Experimental results

Task: give the experimental result for MnSO4 (for Mn).
Answer: effective paramagnetic moment 5.88 μB

Q: What effective paramagnetic moment has been measured for YbBa2Cu3O7 (oxygen deficiency delta unspecified; Curie-Weiss fit, for Yb)?
A: 3.48 μB.

Task: give the experimental result for (NH4)2CrBr4 (approximate, room-temperature value, not Curie-Weiss fit, for Cr, 295 K).
Answer: effective paramagnetic moment 4.2 μB

Task: give the experimental result for Fe0.27Pt0.73 (total moment per Fe atom, includes Pt contribution, for Fe).
Answer: effective paramagnetic moment 5.4 μB

Q: What effective paramagnetic moment has been measured for Nd (α, for Nd, 145 to 300 K)?
A: 3.68 μB.

Q: What effective paramagnetic moment has been measured for K2MnO4 (for Mn, 298 K)?
A: 1.75 μB.

Task: give the experimental result for PrAu2In (Fm-3m, L2_1 (Heusler), for Pr).
Answer: effective paramagnetic moment 3.55 μB

Task: give the experimental result for K3Cr(CN)6 (for Cr, 300 K).
Answer: effective paramagnetic moment 3.87 μB

Task: give the experimental result for PrBa2Cu3O7 (polycrystal, approximate; oxygen content 7-delta; value given for the (Y,Pr)Ba2Cu3O7-delta series, for Pr).
Answer: effective paramagnetic moment 2.7 μB

Task: give the experimental result for BaMnF6 (BaGeF6 type, for Mn).
Answer: effective paramagnetic moment 3.8 μB

Q: What effective paramagnetic moment has been measured for HoP (Fm-3m, NaCl type, for Ho)?
A: 10.2 μB.

Task: give the experimental result for CeHg3 (P63/mmc, MgCd3 type, for Ce).
Answer: effective paramagnetic moment 2.93 μB

Task: give the experimental result for Mn3B2O6 (Pnnm, orthorhombic, for Mn).
Answer: effective paramagnetic moment 6.18 μB

Task: give the experimental result for Ho4Au (amorphous, splat-cooled foil, high-temperature Curie-Weiss fit, for Ho).
Answer: effective paramagnetic moment 10.8 μB

Q: What effective paramagnetic moment has been measured for Au5Mn2 (C2/m, monoclinic, for Mn)?
A: 5.56 μB.

Task: give the experimental result for GdVO3 (orthorhombic).
Answer: effective paramagnetic moment 8 μB

Q: What effective paramagnetic moment has been measured for (NH4)2Ni(SO4)2(H2O)6 (for Ni, 80 K)?
A: 3.3 μB.

Q: What effective paramagnetic moment has been measured for UAl7.5Cu4.5 (I4/mmm, ThMn12 type, Curie-Weiss fit 40 to 180 K, for U)?
A: 3.11 μB.

Task: give the experimental result for K3MoCl6 (powder, Curie-Weiss fit 15-300 K, about 98% pure, for Mo).
Answer: effective paramagnetic moment 3.61 μB

Q: What effective paramagnetic moment has been measured for Er2RhSi3 (AlB2-derived hexagonal, for Er)?
A: 9.36 μB.

Q: What effective paramagnetic moment has been measured for NpCo2 (Fd-3m, MgCu2 type, for Np)?
A: 3.4 μB.

Q: What effective paramagnetic moment has been measured for PrNi2B2C (for Pr)?
A: 3.46 μB.

Task: give the experimental result for Pd0.93Gd0.07 (for Gd).
Answer: effective paramagnetic moment 8 μB

Q: What effective paramagnetic moment has been measured for Dy0.6Ho0.4Al2 (average over both rare earths)?
A: 10.7 μB.